## Zn (P63/mmc, hcp)
Measured results
heat of fusion: 1.7 kcal/mol